silver bismuth ditelluride (AgBiTe2)
Energy gap: 0.3 eV

silver telluride
Energy gap: 0.06 eV